Laboratory data

compound, source, density [g/cm³]
Sr(Ni0.33Nb0.67)O3 (perovskite-type), measured, 5.692
(NH4)2B10O16(H2O)5 (ammonioborite), measured, 1.76